## Tb (298 K)
Experimental results
thermal conductivity: 11 W/(m K)

## PbTe (cubic, lattice part, 750 K)
Experimental results
thermal conductivity: 0.8 W/(m K)